Laboratory data

By experiment, one obtains for Pb10(PO4)6O (apatite, subcell; true c-axis is doubled) a unit cell of c = 7.43 Å. Measurements on ThPb (I41/amd, powder, tetragonal, related to α-ThSi2, pseudocell; true cell has doubled c) yield a unit cell of a = 4.545 Å, c = 5.644 Å. By experiment, one obtains for C (α-carbyne) a unit cell of a = 8.92 Å, c = 15.36 Å. By experiment, one obtains for RbBeF3 (triclinic) a unit cell of a = 4.69 Å, c = 6.12 Å. Measurements on ZnMnCrO4 (tetragonal distorted spinel) yield a unit cell of a = 5.82 Å, c = 8.63 Å. By experiment, one obtains for Cr5Si3 (P63/mcm, hexagonal, stabilized by carbon, nitrogen or oxygen) a unit cell of a = 6.979 Å, c = 4.716 Å. Measurements on KFe3(SO4)2(OH)6 (R-3m, jarosite, along c) yield a unit cell of c = 17.119 Å. Measurements on Ba2FeF6 (I422, Bi2NbO5F type) yield a unit cell of a = 4.154 Å, c = 16.084 Å. By experiment, one obtains for Fe56Al24Ni20 (powder, bcc, mechanically alloyed 72 h, nanocrystalline, nominal composition, about 5% fcc second phase, 298 K) a unit cell of a = 2.877 Å. Measurements on ZnLu2S4 (olivine type, along a) yield a unit cell of a = 13.183 Å. Measurements on GeAs2 (orthorhombic GeAs2 type) yield a unit cell of b = 10.16 Å. By experiment, one obtains for NiSe (P63/mmc, NiAs type) a unit cell of a = 3.658 Å, c = 5.354 Å. Measurements on EuCu4Al8 (I4/mmm, ThMn12 type) yield a unit cell of a = 8.902 Å, c = 5.105 Å. By experiment, one obtains for LaY2Ni9 (R-3m, 3R, PuNi3 type) a unit cell of a = 5.02 Å, c = 24.48 Å. By experiment, one obtains for ZnGa2Te4 (defect chalcopyrite, structure assignment marked uncertain, 298 K) a unit cell of a = 5.937 Å, c = 11.87 Å. Measurements on Mo2S3 yield a unit cell of a = 6.087 Å, b = 3.214 Å, c = 8.627 Å. By experiment, one obtains for YbB6 (Pm-3m, cubic) a unit cell of a = 4.16 Å. Measurements on Sr2VO4 (I4/mmm, powder, K2NiF4 type, 200 K) yield a unit cell of a = 3.834 Å, c = 12.587 Å. By experiment, one obtains for SnO2 (P42/mnm, rutile) a unit cell of a = 4.7 Å, c = 3.2 Å. By experiment, one obtains for Ga3Zr (I4/mmm, D022) a unit cell of a = 3.971 Å. By experiment, one obtains for Li1.7SnNbSe3 (lithium-intercalated layered compound) a unit cell of c = 37.87 Å. By experiment, one obtains for Eu2SiS4 (monoclinic, 100 K) a unit cell of a = 6.524 Å, b = 6.591 Å, c = 8.205 Å. By experiment, one obtains for Ni2P (P-62m, powder, Ni2P type, 298 K) a unit cell of a = 5.861 Å. By experiment, one obtains for PdBi (sobolevskite) a unit cell of a = 4.23 Å, c = 5.69 Å.